Measured properties

Cr0.404Co0.678Sb by measurement -> Néel temperature 150 K
ErBa2Cu3O6.9 (Er moment ordering, superconducting sample, oxygen content approximate) by measurement -> Néel temperature 0.6 K
FeF2 (tetragonal) by measurement -> Néel temperature 79 K
TbAs (Fm-3m, NaCl type) by measurement -> Néel temperature 10.5 K
Yb3Ga5O12 (Ia-3d, garnet, long-range order, below a higher-temperature short-range ordering step) by measurement -> Néel temperature 0.054 K
Nd0.45Sr0.55MnO3 (A-type antiferromagnetic) by measurement -> Néel temperature 220 K
Pr0.7Ca0.3MnO3 (perovskite, charge-ordered below 230 K) by measurement -> Néel temperature 170 K
Mn1.00Bi1.34Sb0.74Te3.92 (EDS composition) by measurement -> Néel temperature 24.2 K
UN (Fm-3m, NaCl type, approximate) by measurement -> Néel temperature 54 K
FePS3 (steepest rise of parallel component) by measurement -> Néel temperature 120.8 K
CrN by measurement -> Néel temperature 285 K
Mn5Si3 (orthorhombic, onset of collinear antiferromagnetism) by measurement -> Néel temperature 99 K
UBi2 (tetragonal) by measurement -> Néel temperature 183 K
NdCrO3 by measurement -> Néel temperature 224 K
CsNiCl3 (hexagonal ABX3, three-dimensional ordering) by measurement -> Néel temperature 4.85 K
Tb by measurement -> Néel temperature 227.5 K
PbFe0.5Nb0.5O3 (ceramic, perovskite, approximate) by measurement -> Néel temperature 122 K
LaVO3 (powder, perovskite) by measurement -> Néel temperature 142 K
CePt3Si (P4mm, tetragonal) by measurement -> Néel temperature 2.2 K
UOTe by measurement -> Néel temperature 157 K
KNiF3 (cubic) by measurement -> Néel temperature 246 K
NdBa2Cu3O6.1 (ordering of Cu-plane spins; chain Cu orders separately at lower temperature) by measurement -> Néel temperature 430 K
GdPd2Si2 (I4/mmm, ThCr2Si2 type) by measurement -> Néel temperature 16.7 K
HoFeO3 (distorted perovskite) by measurement -> Néel temperature 639 K
SmH2 by measurement -> Néel temperature 13 K
LaMn3Cr4O12 (AA'3B4O12 perovskite, Cr3+ ordering) by measurement -> Néel temperature 150 K
Y0.5Ca0.5MnO3 (perovskite) by measurement -> Néel temperature 140 K
CsNiCl3 by measurement -> Néel temperature 4.65 K
Cs2CuCl4 (orthorhombic) by measurement -> Néel temperature 0.62 K
Ba2TbRuO6 (double perovskite) by measurement -> Néel temperature 58 K
Gd0.99S1.05 by measurement -> Néel temperature 45 K
NdBa2Cu2NbO8 (Nd sublattice, for Nd) by measurement -> Néel temperature 1.69 K